Reported measurements

composition & method & hyperfine field [T] \\
\hline
HoCo12B6 (18g site, 57Fe-doped, for Fe, 4.2 K) & experiment & 6.6 \\
Fe3O4 (magnetite, Fe site with isomer shift 0.40 mm/s, for Fe, 77 K) & experiment & 51 \\
NdCl3(H2O)6 (for Nd) & experiment & 157 \\
FeOOH (film, γ (lepidocrocite), ultrathin film, 6 Fe monolayers, for Fe, 13 K) & experiment & 46 \\